Values from experiment

Measurements on Ni (polycrystal, for U, 1248 to 1348 K) yield an activation energy of diffusion of 236 kJ/mol.

By experiment, one obtains for Si (polycrystal, substitutional dopant, for B) an activation energy of diffusion of 356 kJ/mol.

By experiment, one obtains for Fe (Im-3m, bcc, fully ordered ferromagnetic state, for Mo) an activation energy of diffusion of 284 kJ/mol.

Measurements on CeO2 (for O, 1123 to 1603 K) yield an activation energy of diffusion of 306 kJ/mol.

Measurements on Cu0.855Al0.145 (polycrystal, for Cu, 1073 to 1313 K) yield an activation energy of diffusion of 214 kJ/mol.

Measurements on Y (P63/mmc, hcp, for N) yield an activation energy of diffusion of 251 kJ/mol.

By experiment, one obtains for Ti0.794Mn0.206 (for Ti) an activation energy of diffusion of 208 kJ/mol.

By experiment, one obtains for V (interstitial C, relaxation peak at 0.55 Hz, for C, 435 K) an activation energy of diffusion of 114 kJ/mol.

Measurements on Ti (for W, 1173 to 1523 K) yield an activation energy of diffusion of 184 kJ/mol.

Measurements on W (for N, 1873 to 3273 K) yield an activation energy of diffusion of 98 kJ/mol.

Measurements on Fe2O3 (R-3c, hematite, 4He, natural, radius 200 um, for He) yield an activation energy of diffusion of 144 kJ/mol.

By experiment, one obtains for Ni3Al (for Ti) an activation energy of diffusion of 468 kJ/mol.

Measurements on Al2O3 (for Na, 1496 to 2023 K) yield an activation energy of diffusion of 209 kJ/mol.

By experiment, one obtains for Cu2S (for Cu, 473 to 723 K) an activation energy of diffusion of 20 kJ/mol.

By experiment, one obtains for MgO (for O) an activation energy of diffusion of 260 kJ/mol.

Measurements on Pb (Fm-3m, fcc, for Pb) yield an activation energy of diffusion of 102 kJ/mol.

By experiment, one obtains for Cu (fcc, low-temperature part of curved Arrhenius plot, for Cu, 1010 to 1352 K) an activation energy of diffusion of 198 kJ/mol.

By experiment, one obtains for Mo0.24U0.76 (γ, chemical interdiffusion, for Mo) an activation energy of diffusion of 161 kJ/mol.

By experiment, one obtains for SiO2 (β quartz, tritium tracer from THO, 4.37E-5 OH/SiO2, for H, along c) an activation energy of diffusion of 104 kJ/mol.

By experiment, one obtains for Al (for In, 715 to 929 K) an activation energy of diffusion of 123 kJ/mol.

Measurements on WSi2 (bulk of silicide layer, solid W-Si contact in vacuum, for Si, 1473 to 1623 K) yield an activation energy of diffusion of 88 kJ/mol.

By experiment, one obtains for Fe0.5Pt0.5 (polycrystal, for Pt, 1053 to 1693 K) an activation energy of diffusion of 292 kJ/mol.

Measurements on Ni75.9Al24.1 (Pm-3m, L1_2, for Nb) yield an activation energy of diffusion of 476 kJ/mol.

Measurements on Co (chemical diffusion, 0-17 at% V, for V, 1373 to 1573 K) yield an activation energy of diffusion of 222 kJ/mol.

Measurements on Co0.726Ni0.274 (polycrystal, contains 0.1-0.2 Mg, for Ni) yield an activation energy of diffusion of 281 kJ/mol.

By experiment, one obtains for NbNi3 (for Nb, 1543 to 1623 K) an activation energy of diffusion of 448 kJ/mol.

By experiment, one obtains for Ag (for Ag) an activation energy of diffusion of 188 kJ/mol.

Measurements on Pb0.654Tl0.346 (polycrystal, for Pb, 479 to 596 K) yield an activation energy of diffusion of 103 kJ/mol.

By experiment, one obtains for Bi2O3 (for Bi, 983 to 1053 K) an activation energy of diffusion of 276 kJ/mol.

Measurements on MgO (tracer, pO2 1 torr, for O, 1148 to 1423 K) yield an activation energy of diffusion of 344 kJ/mol.

By experiment, one obtains for Au (for Zn, 969 to 1287 K) an activation energy of diffusion of 158 kJ/mol.

By experiment, one obtains for Ni0.322Pd0.678 (chemical interdiffusion, for Ni, 900 to 1200 K) an activation energy of diffusion of 217 kJ/mol.